Values from experiment

- TiBe2: melting point (lab-measured) 1700 K